Values from experiment

[experimental] Mg(ClO4)2(H2O)2: formation enthalpy = -1216.3 kJ/mol
[experimental] Mg2SiO4 (Fd-3m, γ (spinel), assessed from calorimetry and phase equilibria, 298 K): formation enthalpy = -2133.2 kJ/mol
[experimental] Ca3Al2Si3O12 (grossular, derived from experimental results, 298 K): formation enthalpy = -6636.5 kJ/mol
[experimental] Ti2O3 (298 K): formation enthalpy = -1570 kJ/mol
[experimental] KCN (298 K): formation enthalpy = -114 kJ/mol
[experimental] TaSi2: formation enthalpy = -116.8 kJ/mol
[experimental] SiO2 (low-quartz, 298 K): formation enthalpy = -910.6 kJ/mol
[experimental] Ca3(PO4)2 (beta, 298 K): formation enthalpy = -4137.6 kJ/mol
[experimental] ZrF4 (monoclinic, 298 K): formation enthalpy = -1911.3 kJ/mol
[experimental] FeS2: formation enthalpy = -174.89 kJ/mol
[experimental] Ca2SiO4 (β-larnite, 298 K): formation enthalpy = -2308 kJ/mol
[experimental] MgSO4(H2O)6 (C2/c, hexahydrite, 298 K): formation enthalpy = -3083 kJ/mol
[experimental] K2S4O6 (298 K): formation enthalpy = -1765.6 kJ/mol
[experimental] ZnSO4(H2O)1 (monoclinic, 298 K): formation enthalpy = -1299 kJ/mol
[experimental] B2O3 (crystalline, 298.15 K): formation enthalpy = -1273.5 kJ/mol
[experimental] ThOBr2 (298 K): formation enthalpy = -1130 kJ/mol
[experimental] SiC (F-43m, 3C, 300 K): formation enthalpy = -66.9 kJ/mol
[experimental] Ca(H2PO4)2(H2O) (298 K): formation enthalpy = -3437.2 kJ/mol
[experimental] CuGeSe2 (298 K): formation enthalpy = -129 kJ/mol
[experimental] PtS2: formation enthalpy = -117 kJ/mol
[experimental] CaAl2Si2O8 (anorthite, 298 K): formation enthalpy = -4231.9 kJ/mol
[experimental] In2Se3 (298 K): formation enthalpy = -345.6 kJ/mol
[experimental] (NH4)2HPO4 (P21/c, monoclinic, 298 K): formation enthalpy = -1574 kJ/mol
[experimental] Hg2I2 (298 K): formation enthalpy = -121 kJ/mol
[experimental] NaPO3 (rhombic, 298 K): formation enthalpy = -1220 kJ/mol
[experimental] RaCl2(H2O)2 (298 K): formation enthalpy = -1464 kJ/mol
[experimental] NaClO4 (298 K): formation enthalpy = -384.2 kJ/mol
[experimental] Al2SiO5 (Pnma, sillimanite, adjusted within uncertainties for consistency among polymorphs, 298 K): formation enthalpy = -2587.8 kJ/mol
[experimental] FeS (298 K): formation enthalpy = -101.7 kJ/mol
[experimental] ZrN (fcc metal lattice, 298 K): formation enthalpy = -365.3 kJ/mol
[experimental] VP (298 K): formation enthalpy = -255.2 kJ/mol
[experimental] CoBr2 (298 K): formation enthalpy = -220.9 kJ/mol